Laboratory data

As measured, Dy(IO3)3 (298.15 K) is found to have a formation enthalpy of -1377 kJ/mol. Sb2S3 (amorphous, orange form, 298 K) was studied experimentally, and its formation enthalpy equals -151 kJ/mol. NaSe was studied experimentally, and its formation enthalpy equals -194.2 kJ/mol. As measured, Al2Si2O7(H2O)2 (298 K) is found to have a formation enthalpy of -4119.6 kJ/mol. CsI (Pm-3m, CsCl type) was studied experimentally, and its formation enthalpy equals -347 kJ/mol. As measured, RbBr (Fm-3m, B1, 298 K) is found to have a formation enthalpy of -389.1 kJ/mol. As measured, MgTe (hexagonal, 298 K) is found to have a formation enthalpy of -209.2 kJ/mol. As measured, AgZn3 (298 K) is found to have a formation enthalpy of -21.8 kJ/mol.